formula, source, melting point [°C]
OsOCl4, measured, 32